Measured properties

composition, source, activation energy of diffusion [eV]
"Cd (for Cd, along c)", experimental, 0.79
"NiCr2O4 (Fd-3m, spinel, 65Ni tracer, for Ni)", experimental, 3.24
"Si (intrinsic Si, neutral-vacancy component, for P)", experimental, 3.66
"Fe (bcc, for C, 235 to 1073 K)", experimental, 0.87371
"GaAs (low concentration limit, for S)", experimental, 1.63
"ZnFe2O4 (Fd-3m, spinel, 65Zn tracer, for Zn)", experimental, 3.74
"InP (for Cd, 973 to 1173 K)", experimental, 1.9
"Nb (self-diffusion, for Nb)", experimental, 4.163
InP (for Ag), experimental, 0.59
LaCrO3 (for La), experimental, 4.98
"Ti (Im-3m, β, dilute, for Mn, 1198 to 1483 K)", experimental, 1.46
"SiO2 (amorphous, for He, 293 to 773 K)", experimental, 0.2428
"In (for Ag, along a)", experimental, 0.557
"V (interstitial migration energy, for N)", experimental, 1.5
"BeO (intrinsic, for Be)", experimental, 3.99
"PbS (synthetic sulfide, from exchange kinetics with fluid sulfur phase, for S)", experimental, 1.21
"TiAl (γ, Ti-(53-56) at.% Al, for Ti)", experimental, 2.59
"AgI (α, for Cu)", experimental, 0.098
"TiH1.90 (cubic fcc, for H, 270 to 660 K)", experimental, 0.51
"GaAs (under arsenic overpressure, rapid thermal processing, spin-on glass source, for Sn, 1123 to 1273 K)", experimental, 3.2
"SiC (for He, 1073 to 1323 K)", experimental, 1.14
"Si (interstitial diffusion, fit to combined high- and low-temperature data, for Mn, 293 to 1473 K)", experimental, 0.7
"Co (dilute solution, for Ni, 1043 to 1323 K)", experimental, 2.79
"Al2O3 (for Na, 1496 to 2023 K)", experimental, 2.17
"InP (F-43m, zincblende, for In, 1111 to 1253 K)", experimental, 3.85
"GaAs (F-43m, zincblende, surface alloying, for Se)", experimental, 4.16
"Fe (for Cu, 1198 to 1323 K)", experimental, 2.83
"Na2S (Fm-3m, antifluorite, for S)", experimental, 1.17
"Si0.55Ge0.45 (for Ge, 1073 to 1378 K)", experimental, 4.42
"Pt (for H, 323 to 353 K)", experimental, 0.42
"Si (interstitial diffusion as singly charged ion, for Li)", experimental, 0.63
Ag (for Pt), experimental, 2.44